Measured properties

## InP (with Ga0.47In0.53As)
Experimental results
size of the valence band offset: 0.32 eV

## GaAs (extrapolated to zero bias, p-type GaAs, with Al0.38Ga0.62As, GaAs's edge is higher)
Experimental results
size of the valence band offset: 0.19 eV